Laboratory data

| composition | defect level below the conduction band [meV], measured |
|---|---|
| ZnSe (donor, cation site, for Ga) | 28 |
| CuInSe2 (donor, n-type crystal, tentative assignment, for Se vacancy, 7 K) | 10 |